Values from experiment

composition & method & Debye temperature [K] \\
\hline
Eu0.1Co4Sb12 (filled skutterudite, nominal filling, 7.9% void occupancy found, calorimetric) & experiment & 291 \\
Gd (calorimetric) & experiment & 152 \\
Fe (fit to whole heat capacity curve, calorimetric) & experiment & 453 \\
Zr (high-temperature harmonic value, from entropy corrected to fixed volume, calorimetric) & experiment & 255 \\